Values from experiment

When Se (amorphous, static or low frequency) is measured, the static permittivity is 6.1.
When BaTiO3 (film, coevaporated, 18% loss at 1 kHz) is measured, the static permittivity is 130.
Researchers measured BaTiO3 (ceramic, poled piezoelectric ceramic) and found that its static permittivity is 1700.
When NaCl (very low frequency, 293 K) is measured, the static permittivity is 5.9.
When Ba3.9984Sr0.2016Sm9.2Ti18O54 (ceramic, at 4.9 GHz) is measured, the static permittivity is 80.
Researchers measured TiO2 (P42/mnm, ceramic, rutile, microwave frequency, about 93% dense) and found that its static permittivity is 96.
Researchers measured LiTaO3 (constant strain (clamped), along c) and found that its static permittivity is 42.
Researchers measured LiNbO3 (constant stress, along a) and found that its static permittivity is 84.
Researchers measured Sr2AlTaO6 and found that its static permittivity is 12.
Researchers measured PbF2 (cubic) and found that its static permittivity is 29.
Researchers measured Ba0.917Ca0.083TiO3 (ceramic, tetragonal perovskite, poled, free (constant stress), along poling axis) and found that its static permittivity is 1200.
When BN (P63/mmc, hexagonal, in the basal plane, 300 K) is measured, the static permittivity is 6.9.